Values from experiment

According to lab measurements, Cs3Re3Cl12 (Ama2, bridging Cl, for Re-Cl) has a bond length of 2.39 Å. According to lab measurements, Zn2P2O7 (α, terminal O, averaged over three anions, for P-O) has a bond length of 1.52 Å. In the laboratory, Ag6B10S18 (C2/c, mean, for B-S) shows a bond length of 1.915 Å. In the laboratory, Sn (diamond type, for Sn-Sn) shows a bond length of 2.79 Å.